Experimental results

[measured] KLaS2 (R-3m, NaFeO2 type): unit cell = c = 21.895 Å
[measured] PbAl2(CO3)2(OH)4(H2O) (dundasite): unit cell = a = 9.05 Å
[measured] Mn3O4 (tetragonally distorted H1_1 (spinel)): unit cell = a = 5.76 Å, c = 9.44 Å
[measured] SiC (15R): unit cell = a = 3.073 Å, c = 37.7 Å
[measured] Ca(Mn0.5Ta0.5)O3 (perovskite, monoclinic): unit cell = a = 3.9 Å, b = 3.87 Å, c = 3.9 Å
[measured] Pu (body-centred tetragonal (451-480 C), 743 K): unit cell = a = 3.33 Å, c = 4.46 Å
[measured] Ni9Bi2S8 (P4/mmm, bismutohauchecornite): unit cell = a = 7.3 Å, c = 5.402 Å
[measured] Ag3.19Ba6Sn4.20S16 (cubic): unit cell = a = 14.743 Å
[measured] Sr1.7Eu0.3FeMoO6 (Fm-3m, cubic double perovskite, 21.58% Fe/Mo antisite defects): unit cell = a = 7.882 Å
[measured] Sn4TeBr6 (orthorhombic): unit cell = a = 8.95 Å, b = 4.22 Å, c = 10.65 Å
[measured] LiCo0.5Mn1.5O4 (spinel, superstructure on octahedral sites): unit cell = a = 8.16 Å
[measured] Ni0.4Fe2.6O4 (Fd-3m, spinel): unit cell = a = 8.36 Å
[measured] AlN (P63mc, wurtzite): unit cell = a = 3.104 Å, c = 4.965 Å
[measured] FeBr2 (P-3m1, CdI2 type): unit cell = a = 3.74 Å
[measured] Yb3C (Pm-3m, Fe4N type, cubic): unit cell = a = 4.993 Å
[measured] Fe (Fm-3m, γ (fcc), high-temperature phase, stable above 1183 K): unit cell = a = 3.647 Å
[measured] NaCa2Mg5Si7AlO22(OH)2 (edenite): unit cell = a = 9.853 Å, b = 18.005 Å
[measured] (NH4)2Mn0.5Fe0.5F5 (superstructure cell, a and c doubled; space group uncertain): unit cell = a = 12.562 Å, b = 7.785 Å, c = 21.752 Å
[measured] Mo (bcc, 298 K): unit cell = a = 3.147 Å
[measured] ThC1.99 (monoclinic, along b): unit cell = b = 4.231 Å
[measured] Na3C60 (fcc): unit cell = a = 14.19 Å
[measured] Sr2Cu4O6 (film, two-leg spin ladder, epitaxial on SrTiO3, four-plane c-axis cell): unit cell = a = 3.95 Å, b = 11.57 Å, c = 13.43 Å
[measured] CoO(OH) (P63/mmc, heterogenite): unit cell = a = 2.855 Å, c = 8.805 Å
[measured] TlBr (Pm-3m, CsCl type): unit cell = a = 3.94 Å